Measured properties

Q: What bulk modulus has been measured for ZnO (6-coordinate, high-pressure phase)?
A: 202.5 GPa.

Task: give the experimental result for NaI (Fm-3m, rock salt, isothermal, converted from adiabatic, 300 K).
Answer: bulk modulus 15.01 GPa